PRhTa
Bandgap: 0 eV

Mo0.8Rh0.2
Bandgap: 0 eV

dirhodium phosphide
Bandgap: 0 eV

Rh2Sr
Bandgap: 0 eV